Experimental results

compound, source, extinction coefficient
"InP (at 221.4 nm, 300 K)", measured, 2.3